Experimental results

Experiments find that Mg (value at 0 K) has a work function of 3.6 eV.
Experiments find that Mo has a work function of 4.31 eV.
Experiments find that Ca (polycrystal, preferred literature value) has a work function of 2.7 eV.
Experiment gives Ti a work function of 4.4 eV.
Experiments find that W has a work function of 5 eV.
Experiment gives InAs ((100) face, MBE-grown surface) a work function of 4.75 eV.
Experiment gives C (Richardson constant phi_0, extrapolated to 0 K) a work function of 4.7 eV.
Experiments find that CeO2 (thermionic) has a work function of 3.2 eV.
Experiment gives Pb (film, annealed at 250 K, deposited at 77 K) a work function of 4.03 eV.
Experiment gives Ag ((111) face, 298 K) a work function of 4.5 eV.
Experiments find that Re (P63/mmc, hexagonal close-packed, Richardson value) has a work function of 4.8 eV.
Experiment gives Pd (approximate value) a work function of 5.6 eV.